Laboratory data

composition & method & saturation moment per atom [μB] \\
\hline
Fe70Pt10B20 (amorphous, total moment divided by Fe atoms, 4.2 K) & experiment & 1.8 \\
Ba2FeReO6 (Fm-3m, polycrystal, cubic double perovskite, low temperature) & experiment & 0.304 \\
Fe0.49Rh0.51 (ferromagnetic phase, extrapolated to 27 C, 300 K) & experiment & 1.73 \\
YFe10Mo2 (I4/mmm, ThMn12 type, average per 3d transition metal atom) & experiment & 1.31 \\
GdCo4.5Cu0.5 (4.2 K) & experiment & 0.108 \\
Y3Fe62B14 (Im-3m, metastable crystalline phase, mean per Fe, 4.2 K) & experiment & 1.5 \\
Gd0.8Ho0.2Co5 & experiment & 0.262 \\
Pr2Fe6Co8BH3.6 (magnetization at 20 kOe, 77 K) & experiment & 1.28 \\
Ni & experiment & 0.604 \\
Ba2Co2Fe28O46 (X-type hexaferrite) & experiment & 0.594 \\
GdFe3 (crystalline compound, 4.2 K) & experiment & 0.4 \\
Fe (cubic) & experiment & 2.23 \\
Ga0.92Mn0.08As (cubic, low temperature) & experiment & 0.14 \\
Ho0.01Gd0.98Lu0.01 (hexagonal, extrapolated to 0 K from T^(3/2) fit, 0 K) & experiment & 7.05 \\
Mn3Cr2Ge3O12 (Ia-3d, garnet, extrapolated to 0 K; not saturated at 60 kOe) & experiment & 0.51 \\
UPt (Cmcm, CrB type) & experiment & 0.113 \\
BiMnO3 (perovskite, bulk) & experiment & 0.72 \\
Co2CrAl (Fm-3m, polycrystal, L2_1, annealed 1100 K, 24 h) & experiment & 0.725 \\
SmFe4Sb12 (polycrystal, filled skutterudite, Sm filling about 0.95) & experiment & 0.0312 \\
Cu2MnIn (L21, spontaneous magnetisation at 4.2 or 5 K) & experiment & 0.988 \\
Ni2MnGa (martensite, approximate, read from composition map) & experiment & 1 \\
Rb0.5Cs0.5CoF3 (6H) & experiment & 0.14 \\
Fe (298 K) & experiment & 2.17 \\
ErTiFe11 (4.2 K) & experiment & 0.762 \\